## DyCl3
Measured results
melting point: 654 °C

## AgGaS2 (approximate, congruent)
Measured results
melting point: 1000 °C

## SnS2 (approximate, maximum melting point, under about 40 atm S2)
Measured results
melting point: 870 °C

## TiAl3
Measured results
melting point: 1400 °C

## N2 (β)
Measured results
melting point: -210 °C

## SeCl4 (sublimes at about 196 C)
Measured results
melting point: 305 °C

## HfSi
Measured results
melting point: 2200 °C

## Pb6Sb14S27 (hexagonal, incongruent)
Measured results
melting point: 540 °C

## BeO (ceramic, sintered, bulk density 2.8 g/cm3)
Measured results
melting point: 2570 °C

## PtZr
Measured results
melting point: 2100 °C

## AlN (P63mc, wurtzite, under 100-500 atm nitrogen)
Measured results
melting point: 2750 °C

## TiPd (congruent)
Measured results
melting point: 1400 °C

## MgO (approximate)
Measured results
melting point: 2830 °C

## EuBr2
Measured results
melting point: 677 °C

## EuCl3(H2O)6
Measured results
melting point: 152 °C

## AuCl3 (under chlorine at 1520 mmHg)
Measured results
melting point: 288 °C

## Sn3SeI4 (tetragonal)
Measured results
melting point: 317 °C

## (GeH3)2Te
Measured results
melting point: -75 °C

## Ce2SnS5 (orthorhombic, incongruent)
Measured results
melting point: 994 °C

## CdGa3NdS7 (tetragonal)
Measured results
melting point: 1000 °C

## HgI2 (yellow, HgBr2 type)
Measured results
melting point: 259 °C

## RbHfF5
Measured results
melting point: 400 °C

## MgO (ceramic, approximate)
Measured results
melting point: 2900 °C

## W2C
Measured results
melting point: 2730 °C

## Cs3TiCl6
Measured results
melting point: 710 °C

## Cu2Te
Measured results
melting point: 1130 °C

## BCl3
Measured results
melting point: -108 °C

## NaBi(MoO4)2 (I41/a, scheelite type)
Measured results
melting point: 840 °C

## Hg (solid)
Measured results
melting point: -38 °C

## NH4NO3 (ε, cubic)
Measured results
melting point: 170 °C

## GaP (F-43m, zincblende, under 35 atm vapour pressure)
Measured results
melting point: 1470 °C

## CoSbS (paracostibite, incongruent)
Measured results
melting point: 876 °C